Reported measurements

Ni (approximate, sample dependent) by measurement -> Young's modulus 207 GPa
ZrNiSn (polycrystal, half-Heusler, PECS sintered) by measurement -> Young's modulus 214 GPa
BeO (ceramic, static modulus, unirradiated, 95% dense, 5 um grains) by measurement -> Young's modulus 355 GPa
Si ((111) face, 298 K) by measurement -> Young's modulus 190 GPa
Cd (polycrystal, hcp) by measurement -> Young's modulus 51 GPa
ZnS (standard grade) by measurement -> Young's modulus 74 GPa
Th (Fm-3m, fcc) by measurement -> Young's modulus 73 GPa
Si3N4 (ceramic, hot-pressed) by measurement -> Young's modulus 309 GPa